Laboratory data

formula	density (measured) [g/cm³]
LiCl(H2O) (298 K)	1.78
GePtSe (Pca21)	10.57